Measured properties

NiAl (1173 K) was studied experimentally, and its linear thermal expansion coefficient equals 14.9 10⁻⁶/K.
As measured, Ir (273 to 1773 K) is found to have a linear thermal expansion coefficient of 8.4 10⁻⁶/K.
As measured, C (film, diamond, nanocrystalline) is found to have a linear thermal expansion coefficient of 1 10⁻⁶/K.
As measured, Cu0.9439Sn0.0561 (polycrystal, 10 wt% Sn, 293 to 573 K) is found to have a linear thermal expansion coefficient of 18.4 10⁻⁶/K.
ZrO2 (monoclinic, along a, 537 K) was studied experimentally, and its linear thermal expansion coefficient equals 8.4 10⁻⁶/K.
ZrC (200 K) was studied experimentally, and its linear thermal expansion coefficient equals 5.8 10⁻⁶/K.
LiAlSiO4 (eucryptite, 273 to 1273 K) was studied experimentally, and its linear thermal expansion coefficient equals -6.4 10⁻⁶/K.
As measured, Al2O3 (R-3c, ceramic, α, 99.5% pure, not fully dense (3.87 g/cm3), 298 to 1273 K) is found to have a linear thermal expansion coefficient of 8.3 10⁻⁶/K.
YB2 (P6/mmm, AlB2 type, along a, 293 to 873 K) was studied experimentally, and its linear thermal expansion coefficient equals 9.4 10⁻⁶/K.
As measured, Zn (film, electrodeposited, 293 to 373 K) is found to have a linear thermal expansion coefficient of 22 10⁻⁶/K.
As measured, NaCl (cubic, 298 K) is found to have a linear thermal expansion coefficient of 39.7 10⁻⁶/K.
B4C was studied experimentally, and its linear thermal expansion coefficient equals 5.6 10⁻⁶/K.
La2NiO4 (oxygen-excess La2NiO4+delta, approximate mean value) was studied experimentally, and its linear thermal expansion coefficient equals 11.13 10⁻⁶/K.
Al (commercially pure, approximate, 293 to 373 K) was studied experimentally, and its linear thermal expansion coefficient equals 23.4 10⁻⁶/K.
As measured, Al (99.98% purity, 293 to 373 K) is found to have a linear thermal expansion coefficient of 23.6 10⁻⁶/K.
As measured, BeO (along a, 301 to 1022 K) is found to have a linear thermal expansion coefficient of 8.5 10⁻⁶/K.
Ca(OH)2 (along a) was studied experimentally, and its linear thermal expansion coefficient equals 10 10⁻⁶/K.
Al2O3 (ceramic, nominal 99.9% Al2O3, typical value, 298 to 473 K) was studied experimentally, and its linear thermal expansion coefficient equals 6.5 10⁻⁶/K.
Cd (300 K) was studied experimentally, and its linear thermal expansion coefficient equals 30.9 10⁻⁶/K.
Cu0.92Sn0.08 (371 K) was studied experimentally, and its linear thermal expansion coefficient equals 19.78 10⁻⁶/K.
As measured, BP (F-43m, zincblende, 400 K) is found to have a linear thermal expansion coefficient of 3.7 10⁻⁶/K.
As measured, Tm2O3 is found to have a linear thermal expansion coefficient of 8.2 10⁻⁶/K.
As measured, ZnCaOS (hexagonal, mean up to 700 C, along a) is found to have a linear thermal expansion coefficient of 12.5 10⁻⁶/K.
CaHfO3 (873 to 1573 K) was studied experimentally, and its linear thermal expansion coefficient equals 12.1 10⁻⁶/K.
LaOCl (P4/nmm, powder, PbFCl type, along c, 301 to 793 K) was studied experimentally, and its linear thermal expansion coefficient equals 12.9 10⁻⁶/K.
As measured, As2S3 (amorphous) is found to have a linear thermal expansion coefficient of 21.5 10⁻⁶/K.
As measured, ZrC (ceramic, 298 to 572 K) is found to have a linear thermal expansion coefficient of 6.3 10⁻⁶/K.
LaMgAl11O19 (magnetoplumbite) was studied experimentally, and its linear thermal expansion coefficient equals 10.1 10⁻⁶/K.
As measured, Mn (γ (fcc)) is found to have a linear thermal expansion coefficient of 45.2 10⁻⁶/K.
As measured, Mg2Si2O6 (clinoenstatite, mean from room temperature, along b) is found to have a linear thermal expansion coefficient of 13.4 10⁻⁶/K.
ZrV1.6P0.4O7 (Pa-3, ceramic, cubic, mean, below end of transition, 300 to 360 K) was studied experimentally, and its linear thermal expansion coefficient equals 16.32 10⁻⁶/K.
As measured, BeO (ceramic, ceramic of density 2.80, 298 to 573 K) is found to have a linear thermal expansion coefficient of 6.8 10⁻⁶/K.